Reported measurements

Ti (alpha, for Cr, in the basal plane, 875 to 1123 K) by measurement -> diffusion prefactor D0 0.02 cm²/s